GaAs (F-43m, zincblende, drift, 300 K) by measurement -> electron mobility 8000 cm²/(V s)
InP (film, 9e+14 carriers per cm³, n-type, MOVPE from phosphine, Hall, 77 K) by measurement -> electron mobility 62000 cm²/(V s)
Sn0.975Pb0.025Se0.97Br0.03 (polycrystal, 1.3e+18 carriers per cm³, n-type, nominal composition, grain-boundary limited, Hall) by measurement -> electron mobility 0.6 cm²/(V s)
H2O (ice, drift, 208 K) by measurement -> electron mobility 25 cm²/(V s)